Values from experiment

When Nd is measured, the heat of fusion is 7.2 kJ/mol.
Researchers measured K and found that its heat of fusion is 2.4 kJ/mol.
When GeSe is measured, the heat of fusion is 25 kJ/mol.
When Gd (Im-3m, bcc) is measured, the heat of fusion is 10 kJ/mol.
Researchers measured BrF3 (solid) and found that its heat of fusion is 12 kJ/mol.
When K2WO4 is measured, the heat of fusion is 31 kJ/mol.
When Li2SiO3 is measured, the heat of fusion is 28 kJ/mol.
Researchers measured LiNO3 (trigonal) and found that its heat of fusion is 26 kJ/mol.
When Rb (Im-3m, bcc) is measured, the heat of fusion is 2.3 kJ/mol.
Researchers measured HI (at the melting point) and found that its heat of fusion is 2.9 kJ/mol.
When Al is measured, the heat of fusion is 10 kJ/mol.
Researchers measured MgO and found that its heat of fusion is 79 kJ/mol.
When AgNO3 is measured, the heat of fusion is 12 kJ/mol.
Researchers measured KNO3 and found that its heat of fusion is 9.9 kJ/mol.
When Ta (bcc) is measured, the heat of fusion is 37 kJ/mol.
Researchers measured Al and found that its heat of fusion is 11 kJ/mol.
Researchers measured SbCl5 and found that its heat of fusion is 10 kJ/mol.
When Se (gray (γ), hexagonal) is measured, the heat of fusion is 6.7 kJ/mol.
Researchers measured La (γ) and found that its heat of fusion is 6.2 kJ/mol.
When CdTe is measured, the heat of fusion is 44 kJ/mol.
Researchers measured PbSO4 (I) and found that its heat of fusion is 40 kJ/mol.
Researchers measured Sb and found that its heat of fusion is 20 kJ/mol.
Researchers measured MoO3 and found that its heat of fusion is 52 kJ/mol.
When Ar (Fm-3m, fcc) is measured, the heat of fusion is 1.2 kJ/mol.
Researchers measured Na2SO4(H2O)10 and found that its heat of fusion is 79 kJ/mol.
When Ga is measured, the heat of fusion is 5.6 kJ/mol.
Researchers measured NiCl2 and found that its heat of fusion is 71 kJ/mol.
Researchers measured Cd (P63/mmc, A3) and found that its heat of fusion is 6.3 kJ/mol.
Researchers measured CuCN and found that its heat of fusion is 13 kJ/mol.
When LiF is measured, the heat of fusion is 27 kJ/mol.
Researchers measured B2H6 (monoclinic) and found that its heat of fusion is 4.4 kJ/mol.
Researchers measured FeCl3 and found that its heat of fusion is 38 kJ/mol.